Experiments find that Sr2FeReO6 (double perovskite, 4.2 K) has a saturation moment per atom of 0.27 μB.
Experiments find that Ni0.9103Sn0.0897 (quenched alloy, extrapolated to 0 K, 0 K) has a saturation moment per atom of 0.3 μB.